Experimental results

- Mg1.42Fe0.58SiO4 (Pnma, olivine, mean over SiO4 tetrahedron, for Si-O, 297 K): bond length (experimental) 1.637 Å
- ZnO (P63mc, wurtzite, average over the four bonds, for Zn-O): bond length (experimental) 1.98 Å
- Sn2(OH)PO4 (mean, 3-coordinate Sn, for Sn-O): bond length (experimental) 2.14 Å
- LiCl (for Li-Cl): bond length (experimental) 2.565 Å